Measured properties

Cs3Gd2I9 (Ce-doped) by measurement -> density 4.7 g/cm³
VN (cubic, theoretical density) by measurement -> density 6.08 g/cm³
W (Im-3m, bcc, 293 K) by measurement -> density 19.4 g/cm³
Na2SO4(H2O)10 (printed as specific gravity) by measurement -> density 1.464 g/cm³
MgMoO4(H2O)5 (P-1, triclinic) by measurement -> density 2.29 g/cm³
Na2S (given as specific gravity) by measurement -> density 1.856 g/cm³
NdB6 (Pm-3m, cubic, CsCl type) by measurement -> density 4.95 g/cm³
Ca2B5O9(OH)(H2O) (P-1, tyretskite, from cell) by measurement -> density 2.59 g/cm³